Experimental results

Tl1.64Ba2Ca1.87Cu3.11O10 (tetragonal, unspecified oxygen excess) | lab-measured | superconducting temperature 125 K
FeTe0.5Se0.5 (polycrystal, approximate; nearly independent of excess Fe from 0 to 0.15) | lab-measured | superconducting temperature 14 K
YBa2Cu3O6.94 (ceramic, orthorhombic, 10-90% transition width 1.5 K) | lab-measured | superconducting temperature 92.5 K
YNi2B2C | lab-measured | superconducting temperature 15.764 K
YBa2Cu3O7 (film, in situ film on SrTiO3, sintered at 830 C) | lab-measured | superconducting temperature 94 K
Tl2Ba2Ca3Cu4O12 (Tl-2234, highest reported, nominal oxygen content) | lab-measured | superconducting temperature 119 K
Tl2CaBa2Cu2O8 (film, 0.7 um thin film, highest Tc, oxygen content not determined) | lab-measured | superconducting temperature 97 K
Nb3Be (Pm-3n, A15) | lab-measured | superconducting temperature 10 K
La2Mo6Se8 (Chevrel) | lab-measured | superconducting temperature 11.7 K
DyBa2Cu3O6.8 (ceramic, midpoint of resistive transition) | lab-measured | superconducting temperature 93.5 K
La0.8Rh4P12 (Im-3, filled skutterudite, synthesized at 9.4 GPa) | lab-measured | superconducting temperature 14.9 K
YBa2Cu3O6.95 (film, resistive onset, oxygen content inferred from c) | lab-measured | superconducting temperature 89 K
Tl2Ba2Ca2Cu3O10 (polycrystal, tetragonal, near single phase, oxygen content not determined) | lab-measured | superconducting temperature 120 K
Ta0.25V0.75 (Im-3m, A2) | lab-measured | superconducting temperature 2.8 K
TlBa2Ca3Cu4O11 (Tl-1234, oxygen content nominal) | lab-measured | superconducting temperature 122 K
CaRh1.2Sn4.5 (cP40 (Pr3Rh4Sn13 type)) | lab-measured | superconducting temperature 8.7 K